## PbSO4 (standard enthalpy of atomisation at 298 K, 298 K)
Measured results
cohesive energy: 2390.4 kJ/mol

## Ru (enthalpy of atomization at 298.15 K, 298.15 K)
Measured results
cohesive energy: 642.7 kJ/mol

## Li (standard enthalpy of atomization at 298 K, 298 K)
Measured results
cohesive energy: 159 kJ/mol

## Fe (heat of atomization at 298 K, 298 K)
Measured results
cohesive energy: 405 kJ/mol

## Au (fcc)
Measured results
cohesive energy: 354 kJ/mol

## C (graphite, sublimation enthalpy at 298 K, 298 K)
Measured results
cohesive energy: 712 kJ/mol

## Si (standard enthalpy of atomization at 298 K, 298 K)
Measured results
cohesive energy: 455.6 kJ/mol

## La (heat of sublimation)
Measured results
cohesive energy: 430.9 kJ/mol

## Rb (enthalpy of atomization)
Measured results
cohesive energy: 86 kJ/mol

## Si (enthalpy of atomization of the standard state, 298 K)
Measured results
cohesive energy: 452 kJ/mol

## Sb (atomisation enthalpy)
Measured results
cohesive energy: 262 kJ/mol

## Pb (enthalpy of formation of gaseous atoms at 298 K, 298 K)
Measured results
cohesive energy: 195.1 kJ/mol

## Sn (standard enthalpy of atomization, 298 K)
Measured results
cohesive energy: 302 kJ/mol

## Cd (heat of sublimation)
Measured results
cohesive energy: 111.8 kJ/mol

## Os (atomisation enthalpy at 298 K, 298 K)
Measured results
cohesive energy: 791 kJ/mol

## Y (atomisation enthalpy at 298 K, from standard state, 298 K)
Measured results
cohesive energy: 424.7 kJ/mol

## Ge (atomisation enthalpy at 298 K, from standard state, 298 K)
Measured results
cohesive energy: 374.5 kJ/mol

## Ca (sublimation enthalpy to monatomic gas at 298 K, 298 K)
Measured results
cohesive energy: 177.8 kJ/mol

## Rb (heat of sublimation)
Measured results
cohesive energy: 86 kJ/mol

## Yb (enthalpy of atomization at 298.15 K, 298.15 K)
Measured results
cohesive energy: 152.3 kJ/mol

## Fe (Im-3m, bcc, sublimation enthalpy at 298 K, 298 K)
Measured results
cohesive energy: 416.3 kJ/mol

## Cr (Im-3m, bcc)
Measured results
cohesive energy: 395.65 kJ/mol

## W (enthalpy of atomisation at 298 K, 298 K)
Measured results
cohesive energy: 849.8 kJ/mol

## Y (atomization enthalpy at 298 K, 298 K)
Measured results
cohesive energy: 431 kJ/mol